{"formula": "SiC (ceramic, alpha, sintered, about 97% dense)", "source": "measured", "Poisson's ratio": 0.14}
{"formula": "B4C (rhombohedral)", "source": "measured", "Poisson's ratio": 0.19}
{"formula": "Pt (293 K)", "source": "measured", "Poisson's ratio": 0.377}
{"formula": "Tm (hcp)", "source": "measured", "Poisson's ratio": 0.217}
{"formula": "Fe3Al2(SiO4)3 (almandine, average over crystal directions, 298 K)", "source": "measured", "Poisson's ratio": 0.27}
{"formula": "P2O5 (amorphous, 293 K)", "source": "measured", "Poisson's ratio": 0.29}
{"formula": "La (298 K)", "source": "measured", "Poisson's ratio": 0.26}
{"formula": "KMgF3 (Pm-3m, perovskite, Hill average of single-crystal constants, 298 K)", "source": "measured", "Poisson's ratio": 0.234}